Cu (heat of condensation) | measured | cohesive energy 3.5 eV per atom
Fe (298 K) | measured | cohesive energy 4.3 eV per atom
Tc (hcp) | measured | cohesive energy 7.1 eV per atom
C (Fd-3m, diamond) | measured | cohesive energy 7.5 eV per atom
Au (at 0 K) | measured | cohesive energy 3.8 eV per atom
BeO | measured | cohesive energy 6.1 eV per atom
BI3 | measured | cohesive energy 2.4 eV per atom
Na (heat of atomization) | measured | cohesive energy 1.1 eV per atom
In | measured | cohesive energy 2.5 eV per atom
InP (F-43m, zincblende) | measured | cohesive energy 3.4 eV per atom
Ge (heat of sublimation) | measured | cohesive energy 4.1 eV per atom
K (bcc, sublimation energy) | measured | cohesive energy 0.98 eV per atom
Pd | measured | cohesive energy 3.9 eV per atom
O (solid) | measured | cohesive energy 2.6 eV per atom
Zn (heat of sublimation at 25 C, 298 K) | measured | cohesive energy 1.4 eV per atom
MgO (cubic, atomization enthalpy at 298 K, 298 K) | measured | cohesive energy 5.2 eV per atom